Measured properties

CdGeAs2 by measurement -> heat capacity 96 J/(mol K)
BaO (298 K) by measurement -> heat capacity 45.26 J/(mol K)
Pt (at 273 or 293 K) by measurement -> heat capacity 26.5 J/(mol K)
Na2O (γ, 298.15 K) by measurement -> heat capacity 69.103 J/(mol K)
UO2F2 (international joules, 300 K) by measurement -> heat capacity 103.4 J/(mol K)
Te (mean over 0-100 C, 273 to 373 K) by measurement -> heat capacity 25.6 J/(mol K)
Nb by measurement -> heat capacity 25.5 J/(mol K)
Na2HPO4(H2O)12 (298 K) by measurement -> heat capacity 645 J/(mol K)
Mg(OH)2 (P-3m1, brucite, 308 K) by measurement -> heat capacity 75.95 J/(mol K)
Ca2B2O5 (α, 300 K) by measurement -> heat capacity 148 J/(mol K)
WC (298 K) by measurement -> heat capacity 35.35 J/(mol K)
Sn (α (grey tin), cubic, 298 K) by measurement -> heat capacity 25.8 J/(mol K)
Al2SiO5 (Pnnm, andalusite, 298.15 K) by measurement -> heat capacity 122.8 J/(mol K)
CrB2 (hexagonal) by measurement -> heat capacity 50.7 J/(mol K)
ZnO (290 to 371 K) by measurement -> heat capacity 42.5 J/(mol K)
Al (298 K) by measurement -> heat capacity 24.6 J/(mol K)
Mg2Al4Si5O18 (cordierite, 298 K) by measurement -> heat capacity 452.31 J/(mol K)
ZnSe (F-43m, α, zinc blende, 298.15 K) by measurement -> heat capacity 47.74 J/(mol K)
Ni by measurement -> heat capacity 26 J/(mol K)
BeF2 (α, 298 K) by measurement -> heat capacity 51.82 J/(mol K)
K2CrO4 (319 K) by measurement -> heat capacity 151 J/(mol K)
NaCl (298 K) by measurement -> heat capacity 49.69 J/(mol K)
C (graphite, pyrolytic, 300 K) by measurement -> heat capacity 8.52 J/(mol K)
Pb (298 K) by measurement -> heat capacity 27.74 J/(mol K)